Cr2O3 (film, at 700 nm, e-beam evaporated) by measurement -> refractive index 2.2
AgCl (at 589 nm, chlorargyrite) by measurement -> refractive index 2.1
SiO2 (amorphous, at 575 nm, quartz amorphized by ion implantation, saturation value) by measurement -> refractive index 1.5
GaP (at 1600 nm, 300 K) by measurement -> refractive index 3